Values from experiment

Measurements on Sb (enthalpy of atomisation at 298 K, 298 K) yield a cohesive energy of 259 kJ/mol.
By experiment, one obtains for Lu (standard enthalpy of atomisation) a cohesive energy of 428 kJ/mol.
Measurements on Pu (sublimation enthalpy) yield a cohesive energy of 350 kJ/mol.
Measurements on Sn (standard enthalpy of atomisation from the element's standard state, not 0 K energy) yield a cohesive energy of 301 kJ/mol.
Measurements on Pb (enthalpy of sublimation at 25 C, 298 K) yield a cohesive energy of 196 kJ/mol.
Measurements on GaSb (F-43m, zincblende, heat of atomization at 298 K, from thermochemical data, 298 K) yield a cohesive energy of 584 kJ/mol.
By experiment, one obtains for Ge (enthalpy of atomization at room temperature, 298 K) a cohesive energy of 377 kJ/mol.
Measurements on As (atomisation enthalpy) yield a cohesive energy of 302 kJ/mol.
By experiment, one obtains for Er (sublimation enthalpy to atoms at 298 K, 298 K) a cohesive energy of 317 kJ/mol.
By experiment, one obtains for Zn (0 K) a cohesive energy of 130 kJ/mol.
Measurements on K (standard sublimation enthalpy) yield a cohesive energy of 90 kJ/mol.
By experiment, one obtains for Bi (atomization enthalpy at 25 C, 298 K) a cohesive energy of 210 kJ/mol.
Measurements on Au (sublimation enthalpy to atoms at 298 K, 298 K) yield a cohesive energy of 368 kJ/mol.
Measurements on Ir (atomisation enthalpy at 298 K, 298 K) yield a cohesive energy of 665 kJ/mol.
By experiment, one obtains for Ga (heat of atomization) a cohesive energy of 276 kJ/mol.
Measurements on Si (formation enthalpy of monatomic gas) yield a cohesive energy of 454 kJ/mol.